{"formula": "V (approximate, surface state affects value)", "source": "experimental", "work function [eV]": 4.11}
{"formula": "LaB6 ((100) face, clean, 298 K)", "source": "experimental", "work function [eV]": 2.3}